Values from experiment

Measurements on Ir (Fm-3m, (111) face, fcc) yield a work function of 5.8 eV.
Measurements on YbB6 yield a work function of 3.1 eV.
Measurements on Ca (mean of literature values) yield a work function of 2.76 eV.
Measurements on CdTe (polycrystal, approximate, photovoltaic material) yield a work function of 5.7 eV.
Measurements on Pt ((111) face, fcc) yield a work function of 5.82 eV.
By experiment, one obtains for W ((110) face, Richardson work function, from slope of Richardson plot) a work function of 5.3 eV.
By experiment, one obtains for NbB (298 K) a work function of 3.61 eV.
Measurements on Ni (film, polycrystalline film) yield a work function of 5 eV.